In the laboratory, K2Au4CdS4 (orthorhombic) shows a unit cell of a = 10.568 Å, b = 6.973 Å, c = 14.69 Å.
According to lab measurements, Sm3Ni13B2 (P6/mmm, 298 K) has a unit cell of c = 10.885 Å.
In the laboratory, Ca6La2Ce2(SiO4)6 (P63/m, apatite) shows a unit cell of a = 9.52 Å, c = 7 Å.
In the laboratory, Zn2In2S5 (hexagonal, polytype VI_b) shows a unit cell of c = 92.55 Å.
In the laboratory, Ca0.67Al2Si10O0.7N15.3 (trigonal) shows a unit cell of a = 7.838 Å, c = 5.703 Å.
According to lab measurements, Lu3Al5O12 (lightly Pr-doped) has a unit cell of a = 11.914 Å.
According to lab measurements, CuInSSe (film, chalcopyrite, sphalerite subcell, spray-pyrolysed) has a unit cell of a = 5.66 Å.
In the laboratory, ZrCo2 (Fd-3m, MgCu2 type (C15)) shows a unit cell of a = 6.951 Å.
In the laboratory, Nb1.1Se2I2 (monoclinic) shows a unit cell of a = 12.874 Å, b = 25.829 Å, c = 7.815 Å.
In the laboratory, RbCrCl3 (α, hexagonal perovskite, 480 K) shows a unit cell of a = 7.11 Å, c = 6.238 Å.
In the laboratory, CsN3 (I4/mcm) shows a unit cell of a = 6.541 Å, c = 8.091 Å.
According to lab measurements, TiS2 has a unit cell of a = 3.412 Å, c = 5.695 Å.
According to lab measurements, RbVF4 (α, tetragonal, 298 K) has a unit cell of c = 6.37 Å.
According to lab measurements, Pd3Sn2 (P63/mmc, stannopalladinite) has a unit cell of a = 4.382 Å, c = 5.658 Å.
According to lab measurements, Ti3AlC2 has a unit cell of a = 3.08 Å, c = 18.58 Å.
According to lab measurements, Eu4B4O11F2 (powder, Gd4B4O11F2 type) has a unit cell of a = 13.682 Å, b = 4.653 Å, c = 13.768 Å.
According to lab measurements, In (I4/mmm, body-centred tetragonal) has a unit cell of a = 3.24 Å, c = 4.94 Å.
In the laboratory, H3Rh(CN)6 (trigonal) shows a unit cell of a = 6.56 Å, c = 5.89 Å.
In the laboratory, Co0.5Zn1.5TiO4 (Fd-3m, spinel) shows a unit cell of a = 8.456 Å.
According to lab measurements, Mn2.33Ga (I4/mmm, polycrystal, D0_22) has a unit cell of a = 3.909 Å, c = 7.13 Å.
According to lab measurements, Bi4TeS2 (R-3m, joseite A) has a unit cell of a = 4.25 Å, c = 39.77 Å.
In the laboratory, ZnSb2O4 (PbPb2O4 type) shows a unit cell of a = 8.508 Å, c = 5.932 Å.
In the laboratory, EuB5.93 (composition from chemical analysis) shows a unit cell of a = 4.187 Å.
According to lab measurements, KCrP2O7 (NaFeP2O7 (I) type) has a unit cell of a = 7.337 Å, b = 9.892 Å, c = 8.151 Å.
According to lab measurements, CaMg(CO3)2 (R-3, dolomite, 297 K) has a unit cell of a = 4.807 Å, c = 16.002 Å.
In the laboratory, V11Ge8 (orthorhombic Cr11Ge8 type, Pnam setting) shows a unit cell of a = 13.398 Å, b = 16.135 Å, c = 5.017 Å.
In the laboratory, Sr2MnGaO5.505 (P4/mmm, powder, tetragonal P4/mmm) shows a unit cell of a = 3.8 Å, c = 7.921 Å.
In the laboratory, Zr (P63/mmc, hcp, 298 K) shows a unit cell of a = 3.23 Å, c = 5.133 Å.
In the laboratory, CuSeTe shows a unit cell of a = 6.302 Å.
In the laboratory, TbMnO3 (orthorhombically distorted perovskite, 298 K) shows a unit cell of a = 5.296 Å, b = 5.837 Å, c = 7.404 Å.
In the laboratory, Ba0.97Eu0.03Lu2Si3O10 (powder, BaGd2Si3O10 type, 295 K) shows a unit cell of a = 5.354 Å, b = 12.12 Å, c = 6.782 Å.
According to lab measurements, H (Fm-3m, α, fcc, below -271.9 C) has a unit cell of a = 5.338 Å.